Measured properties

By experiment, one obtains for MgCaSiO4 (monticellite) a unit cell of a = 4.82 Å, b = 11.08 Å, c = 6.37 Å.
Measurements on Sc2FeRuRh4B2 (P4/mbm, 298 K) yield a unit cell of a = 9.35 Å, c = 3.02 Å.
By experiment, one obtains for Mn5Si4O10(OH)6 (bementite) a unit cell of b = 17.5 Å.
Measurements on GdRh3 (P63/mmc, CeNi3 type) yield a unit cell of a = 5.24 Å, c = 17.38 Å.
By experiment, one obtains for TiB (FeB type) a unit cell of a = 6.11 Å, b = 3.05 Å, c = 4.56 Å.
Measurements on Cu7.44SiSe5.44I0.56 (cubic) yield a unit cell of a = 10.29 Å.
Measurements on TiS3 (monoclinic, ZrSe3 type) yield a unit cell of a = 4.97 Å, b = 3.42 Å, c = 8.78 Å.
Measurements on Ge3Bi2Te6 (trigonal) yield a unit cell of c = 62.59 Å.
Measurements on Tl2LiAlF6 (R-3m, 12L elpasolite, Cs2NaCrF6 type, metastable high-pressure form) yield a unit cell of a = 5.87 Å, c = 28.31 Å.
By experiment, one obtains for LiYO2 (I41/amd, powder, tetragonal, metastable, quenched from above 900 C) a unit cell of a = 4.44 Å, c = 10.3 Å.
By experiment, one obtains for AgZn (β', cP2) a unit cell of a = 3.16 Å.
Measurements on Sn2P2S6 (monoclinic, second modification) yield a unit cell of b = 7.48 Å.